GeTe (approximate value) by measurement -> melting point 700 °C